In the laboratory, PbMoO4 (along c) shows a linear thermal expansion coefficient of 20 10⁻⁶/K. In the laboratory, NH4H2AsO4 (KH2PO4 type, along a, 223 to 323 K) shows a linear thermal expansion coefficient of 27 10⁻⁶/K. In the laboratory, SiO2 (amorphous, quartz substrate, evidently fused quartz) shows a linear thermal expansion coefficient of 0.5 10⁻⁶/K. According to lab measurements, Nb (1273 K) has a linear thermal expansion coefficient of 9.3 10⁻⁶/K. According to lab measurements, Cr2(MoO4)3 (powder, orthorhombic, Sc2(WO4)3 type, along b, 673 to 973 K) has a linear thermal expansion coefficient of 6.8 10⁻⁶/K. According to lab measurements, Al2TiO5 (polycrystal, 300 to 1000 K) has a linear thermal expansion coefficient of 8.9 10⁻⁶/K. In the laboratory, MoSi2 shows a linear thermal expansion coefficient of 8.7 10⁻⁶/K. According to lab measurements, MgF2 (300 K) has a linear thermal expansion coefficient of 11 10⁻⁶/K.